Experimental results

## TiO2
Measured results
melting point: 1830 °C

## As2Se3
Measured results
melting point: 360 °C

## Li2SO4
Measured results
melting point: 845 °C

## ZrO2 (Fm-3m, fluorite)
Measured results
melting point: 2677 °C

## Cu (commercial-purity copper CW004A)
Measured results
melting point: 1083 °C

## LaSc3(BO3)4 (C2/c, monoclinic, Nd-doped)
Measured results
melting point: 1600 °C

## Ar (solid, freezing point)
Measured results
melting point: -189.2 °C

## Ni(NO3)2(H2O)6 (congruent, stable modification, melting in metastable region)
Measured results
melting point: 57 °C